## GdTe
Experimental results
melting point: 1870 °C

## NaPO3
Experimental results
melting point: 630 °C

## NaSn18BiTe20 (cubic)
Experimental results
melting point: 811 °C

## Hf(BH4)4
Experimental results
melting point: 29 °C

## Ni3Si (incongruent, peritectic)
Experimental results
melting point: 1160 °C

## Ar (Fm-3m, fcc)
Experimental results
melting point: -190 °C

## SbF3 (approximate)
Experimental results
melting point: 290 °C

## Sr5(PO4)3Cl (hexagonal)
Experimental results
melting point: 1620 °C

## Lu2O3
Experimental results
melting point: 2450 °C

## Mg24Y5
Experimental results
melting point: 620 °C

## TaCl5 (monoclinic)
Experimental results
melting point: 217 °C

## MgSiO3 (clinoenstatite, incongruent)
Experimental results
melting point: 1560 °C

## MoF6
Experimental results
melting point: 17 °C

## Pb13O6Cl7Br7 (Fmm2, endothermic peak, compound decomposes)
Experimental results
melting point: 504 °C

## Ga3Te3Br (congruent)
Experimental results
melting point: 733 °C

## Ag
Experimental results
melting point: 962 °C